TbNi2B2C (in the basal plane) by measurement -> Curie-Weiss temperature 16 K
Pr2NiB10 (Pbam) by measurement -> Curie-Weiss temperature -27 K
MnSe0.8Te0.2 (Fm-3m, NaCl type) by measurement -> Curie-Weiss temperature -330 K
Zn0.98Cu0.02Fe0.02S1.02 (F-43m, zincblende) by measurement -> Curie-Weiss temperature -110 K
Tb (polycrystal, hcp) by measurement -> Curie-Weiss temperature 230 K
HoBa2Cu3O6.13 (tetragonal, vacuum annealed, oxygen-deficient) by measurement -> Curie-Weiss temperature -19 K
Na5Cr3F14 (powder, α) by measurement -> Curie-Weiss temperature -32 K
NaV2O4 (Pnma, CaFe2O4 type, Curie-Weiss fit above 180 K, field 5.87 T in ab plane) by measurement -> Curie-Weiss temperature 96 K
UGa2 (P6/mmm, AlB2 type) by measurement -> Curie-Weiss temperature 127 K
GdB4 (powder) by measurement -> Curie-Weiss temperature -66 K
NdSe (Fm-3m, cubic) by measurement -> Curie-Weiss temperature -9 K
CuRhMnO4 (spinel) by measurement -> Curie-Weiss temperature 45 K